Measured properties

According to lab measurements, GaP (25 K) has a spin-orbit splitting of the valence band of 78 meV.
In the laboratory, Si (Fd-3m, diamond) shows a spin-orbit splitting of the valence band of 42.65 meV.